Experimental results

As measured, SrAl0.5Nb0.5O3 (cubic perovskite) is found to have a melting point of 1740 °C.
DyCl2 (incongruent, melts with decomposition) was studied experimentally, and its melting point equals 721 °C.
Er2S3 (monoclinic) was studied experimentally, and its melting point equals 1730 °C.
FeB (orthorhombic) was studied experimentally, and its melting point equals 1660 °C.
As measured, Cu (polycrystal, commercial M4 grade) is found to have a melting point of 1080 °C.
As measured, Na2SO4(H2O)10 (mirabilite, incongruent, to Na2SO4 + solution) is found to have a melting point of 32 °C.
As measured, CaS (Fm-3m, rock salt) is found to have a melting point of 2400 °C.
LiNbO3 (R3c) was studied experimentally, and its melting point equals 1250 °C.
Al2O3 (α, lightly Cr-doped (ruby)) was studied experimentally, and its melting point equals 2040 °C.
As measured, Mg5Gd (F-43m, Cd45Sm11 type, incongruent, peritectic) is found to have a melting point of 642 °C.
Cd3As2 (cubic) was studied experimentally, and its melting point equals 721 °C.
CoSb3 was studied experimentally, and its melting point equals 858 °C.
Se (γ hexagonal) was studied experimentally, and its melting point equals 217 °C.
K2Ca(CO3)2 (fairchildite, in CO2 gas) was studied experimentally, and its melting point equals 813 °C.
BaMgF4 was studied experimentally, and its melting point equals 865 °C.
CsAl(SO4)2(H2O)12 (cubic) was studied experimentally, and its melting point equals 117 °C.
ZrF4 was studied experimentally, and its melting point equals 932 °C.
AsS (P21/c, realgar, approximate) was studied experimentally, and its melting point equals 310 °C.
As measured, Bi2O3 (δ (cubic, defect fluorite)) is found to have a melting point of 804 °C.
Ce3Te4 (I-43d, Th3P4 type) was studied experimentally, and its melting point equals 1640 °C.
As measured, Bi2O3 (Fm-3m, δ, fluorite structure) is found to have a melting point of 804 °C.
As measured, CsZrF5 is found to have a melting point of 518 °C.
InAs was studied experimentally, and its melting point equals 952 °C.
ZnSiAs2 was studied experimentally, and its melting point equals 1040 °C.